Experimental results

Ti5Ga4 (P63/mcm, Ga4Ti5 type (hP18), for Ga-Ga) by measurement -> bond length 2.726 Å
FeS2 (Pnnm, marcasite, within S2 pair, for S-S) by measurement -> bond length 2.21 Å
Ba2N (R-3m, anti-CdCl2 type, for Ba-N) by measurement -> bond length 2.76 Å
P5N5Cl10 (P212121, cyclic pentamer, orthorhombic, molecular crystal, for P-N) by measurement -> bond length 1.521 Å
Si (cF8, for Si-Si, 298 K) by measurement -> bond length 2.352 Å
Cd (hexagonal, for Cd-Cd, 293 K) by measurement -> bond length 2.979 Å
CaC2 (I4/mmm, tetragonal CaC2 type, for Ca-C) by measurement -> bond length 2.59 Å
SrTe (for Sr-Te) by measurement -> bond length 3.331 Å